By experiment, one obtains for PbMoO4 (at 530 nm, wulfenite, in the basal plane) a reflectance of 17.7 %.